By experiment, one obtains for Cu2SnS3 (cubic, X-ray density) a density of 4.7 g/cm³.
By experiment, one obtains for Pu (ε, bcc, high-temperature phase) a density of 17 g/cm³.
Measurements on Pb4MnFe(VO4)4(H2O)2 (P21/m, brackebuschite) yield a density of 6 g/cm³.
By experiment, one obtains for La2CuO4 (annealed in N2) a density of 7 g/cm³.
By experiment, one obtains for Sr (α fcc) a density of 2.6 g/cm³.
By experiment, one obtains for SrCo0.5Mo0.5O3 (perovskite, from unit-cell volume) a density of 5.7 g/cm³.
By experiment, one obtains for NdBr3 a density of 5.3 g/cm³.
Measurements on P (yellow) yield a density of 1.8 g/cm³.